Values from experiment

| composition | heat of fusion [kJ/mol], experimental |
|---|---|
| Ge | 34 |
| Se (trigonal) | 6.159 |
| PCl5 | 25.5 |
| KOH (crI) | 9.4 |
| LiH | 22 |
| ZnTe | 65 |
| Am | 14.39 |
| Sn (white) | 7.15 |
| KClO4 | 20.5 |
| Mg2Al4Si5O18 (metastable congruent melting) | 346 |
| Fe | 14.4 |
| Cd (hex) | 6.2 |
| PbSO4 (I) | 40.2 |
| KBF4 (cubic) | 18 |
| As2O3 (monoclinic) | 16.73 |
| Si (amorphous) | 35 |
| Tl4SnS4 (monoclinic) | 46.1 |
| MnS (Fm-3m, alabandite (B1)) | 26.1 |
| CaTiSiO5 | 123.8 |
| Fe2SiO4 | 92 |
| NaI (Fm-3m, rock salt (B1)) | 21.9 |
| P (white) | 0.63 |
| K2Si4O9 | 48.95 |
| Pd (Fm-3m, fcc) | 17 |
| ScCl3 | 67.4 |
| Rh | 27.3 |
| Co (fcc) | 16.2 |
| Rh (Fm-3m, fcc) | 26.593 |
| Re (hexagonal) | 33 |
| K2SiO3 | 50 |
| CO (solid) | 0.83 |
| BeI2 | 18.83 |